Laboratory data

Researchers measured Be (approximate, reported values vary considerably, 298 K) and found that its Seebeck coefficient is 5 μV/K. When AgInO2 (film, 3.3e+20 carriers per cm³, delafossite, n-type, Sn doped, 298 K) is measured, the Seebeck coefficient is -51 μV/K.